[experimental] Mn3Ge2 (for Mn): effective paramagnetic moment = 2.4 μB
[experimental] U2O5 (for U, 293 K): effective paramagnetic moment = 1.8 μB
[experimental] Bi0.985Mn1.23Ti1.385O7 (Fd-3m, pyrochlore, oxygen-deficient (O7-δ), moment at the stated temperature, for Mn, 400 K): effective paramagnetic moment = 4.5 μB
[experimental] K3Cr(NCS)6(H2O)4 (for Cr, 300 K): effective paramagnetic moment = 3.8 μB
[experimental] MnSO4(H2O)7 (for Mn): effective paramagnetic moment = 5.9 μB
[experimental] MnCl2 (from Curie constant, for Mn): effective paramagnetic moment = 5.8 μB
[experimental] NdNi1.20Al0.80 (P-62m, Fe2P type, for Nd): effective paramagnetic moment = 3.8 μB
[experimental] TbB2 (P6/mmm, polycrystal, AlB2 type, for Tb): effective paramagnetic moment = 10 μB
[experimental] MgMn2O4 (for Mn): effective paramagnetic moment = 4.9 μB
[experimental] MnI2 (for Mn, 35 to 200 K): effective paramagnetic moment = 5.8 μB
[experimental] CrF3 (rhombohedral, for Cr): effective paramagnetic moment = 3.9 μB
[experimental] Tb5Si2Ge2 (P21/c, polycrystal, monoclinic Gd5Si2Ge2 type, for Tb): effective paramagnetic moment = 10 μB
[experimental] NH4Fe(SO4)2(H2O)12 (for Fe): effective paramagnetic moment = 5.8 μB
[experimental] CsMnBr3 (for Mn): effective paramagnetic moment = 6.4 μB
[experimental] CuSiO3(H2O) (R-3, polycrystal, dioptase, for Cu): effective paramagnetic moment = 1.9 μB
[experimental] V6O11 (metallic phase above 170 K, for V): effective paramagnetic moment = 2.1 μB
[experimental] Tb2(SO4)3(H2O)8 (for Tb): effective paramagnetic moment = 9.7 μB
[experimental] TbMn1.6Fe0.4 (Fd-3m, polycrystal, C15 Laves, MgCu2 type, per formula unit (one Tb), Mn and Fe contributions not separated, for Tb): effective paramagnetic moment = 9.1 μB
[experimental] Fe3W3C (η-carbide type, for Fe): effective paramagnetic moment = 0.85 μB
[experimental] NpO2 (paramagnetic moment from susceptibility, for Np): effective paramagnetic moment = 3 μB
[experimental] Eu2(SO4)3(H2O)8 (for Eu): effective paramagnetic moment = 3.5 μB
[experimental] Co2HfGa (Fm-3m, L2_1, for Co): effective paramagnetic moment = 1.3 μB
[experimental] MnI2 (P-3m1, for Mn): effective paramagnetic moment = 5.9 μB
[experimental] LiFe0.84V0.16As (average over Fe and V atoms, for Fe): effective paramagnetic moment = 3.3 μB